As measured, Na2Cu(CO3)2 is found to have a unit cell of a = 6.17 Å, b = 8.171 Å, c = 5.648 Å. H422O542K26Na8S12V31Mo72 was studied experimentally, and its unit cell equals a = 47.177 Å, b = 42.46 Å, c = 26.497 Å. As measured, KSn2(PO4)3 (R-3, NASICON type, 298 K) is found to have a unit cell of a = 8.338 Å, c = 23.551 Å. As measured, Tl2NiF4 (I4/mmm, K2NiF4 type) is found to have a unit cell of a = 4.051 Å, c = 14.22 Å.